Researchers measured Rh (film, at 10000 nm, vacuum-sublimed surface) and found that its reflectance is 96 %. When Cu6SnMoS8 (at 469 nm, hemusite) is measured, the reflectance is 23 %.